KCl (300 K) | measured | heat capacity 51 J/(mol K)
Ir (Fm-3m, fcc, 293 K) | measured | heat capacity 25 J/(mol K)
Y3Al5O12 (cubic) | measured | heat capacity 350 J/(mol K)
Ca3B2O6 (300 K) | measured | heat capacity 185 J/(mol K)
Ti3O5 (α, 298.15 K) | measured | heat capacity 155 J/(mol K)
CaF2 (Fm-3m, fluorite, 273 K) | measured | heat capacity 65 J/(mol K)
LiAlSi2O6 (α-spodumene, 298 K) | measured | heat capacity 159 J/(mol K)
W (Im-3m, bcc, 298 K) | measured | heat capacity 24 J/(mol K)
Y3Al5O12 (garnet, doped with about 1 at.% Nd, 300 K) | measured | heat capacity 350 J/(mol K)
Sc2O3 | measured | heat capacity 94 J/(mol K)
Rb (273 K) | measured | heat capacity 29 J/(mol K)
Na2SO4 (293 K) | measured | heat capacity 131 J/(mol K)
CeNi5 (298.15 K) | measured | heat capacity 155 J/(mol K)
AlF3 (alpha, 298 K) | measured | heat capacity 75 J/(mol K)
CdTe (F-43m, zincblende, 300 K) | measured | heat capacity 49 J/(mol K)
Bi (293 to 319 K) | measured | heat capacity 27 J/(mol K)
B (amorphous, 298 K) | measured | heat capacity 12 J/(mol K)
C (diamond, 298 K) | measured | heat capacity 6.3 J/(mol K)
Ca10(PO4)6F2 (P63/m, fluorapatite, 298 K) | measured | heat capacity 752 J/(mol K)
IrO2 (298 K) | measured | heat capacity 57 J/(mol K)
CaAl2Si2O8 (anorthite, 295 K) | measured | heat capacity 198 J/(mol K)
Mo (300 K) | measured | heat capacity 24 J/(mol K)
KNO3 (298 K) | measured | heat capacity 96 J/(mol K)
Se (black, 298 K) | measured | heat capacity 25 J/(mol K)
InP (300 K) | measured | heat capacity 47 J/(mol K)
Rh (Fm-3m, fcc, 298 K) | measured | heat capacity 25 J/(mol K)
CsCrCl3 (298 K) | measured | heat capacity 128 J/(mol K)
PbO2 (plattnerite, 298 K) | measured | heat capacity 61 J/(mol K)
K4Fe(CN)6(H2O)3 (298 K) | measured | heat capacity 482 J/(mol K)
Au (approximate, 293 K) | measured | heat capacity 26 J/(mol K)
Sn (white, 298.15 K) | measured | heat capacity 26 J/(mol K)
Ag (listed as constant-volume value, 298 K) | measured | heat capacity 25 J/(mol K)